Q: What exciton binding energy has been measured for GaSe (Wannier-Mott exciton, from n=1 and n=2 states, 10 K)?
A: 20.4 meV.

Q: What exciton binding energy has been measured for KI?
A: 480 meV.